Laboratory data

As measured, PbSe (Fm-3m, NaCl type, transverse, 300 K) is found to have an electron mass of 0.047 m_e. CdSe (298 K) was studied experimentally, and its electron mass equals 0.14 m_e.